As4S4 (realgar, photoconductivity) | lab-measured | optical gap 2.4 eV